Measured properties

## Cu0.893Ni0.107
Measured results
density: 8.9 g/cm³

## Na3Hg (P63/mmc, α, Na3As type, X-ray density from lattice parameters, 307 K)
Measured results
density: 3.56 g/cm³

## NH4HSO4 (orthorhombic)
Measured results
density: 1.78 g/cm³

## TeF6 (82 K)
Measured results
density: 4 g/cm³

## CaLa2S4 (I-43d, Th3P4 type)
Measured results
density: 4.52 g/cm³

## KNO3 (orthorhombic, 289 K)
Measured results
density: 2.109 g/cm³

## BeBr2 (printed as specific gravity)
Measured results
density: 3.47 g/cm³

## Ni(NH3)6Br2 (Fm-3m)
Measured results
density: 1.837 g/cm³